According to lab measurements, Fe76Al4P13C7 (amorphous, melt-quenched ribbon, 298 K) has a saturation magnetostriction of 24 10⁻⁶.
In the laboratory, Ni0.720Fe0.280 (73 wt% Ni, quenched, along [100]) shows a saturation magnetostriction of 15 10⁻⁶.
According to lab measurements, (MnO)35(MgO)22(Fe2O3)43 (nominal oxide composition, along [111], 300 K) has a saturation magnetostriction of -11 10⁻⁶.
According to lab measurements, Mn0.84Fe2.14O4 (along [111], 298 K) has a saturation magnetostriction of 5.3 10⁻⁶.